Laboratory data

composition	hardness (experimental) [GPa]
ZrN (Fm-3m, NaCl type, indentation)	16.7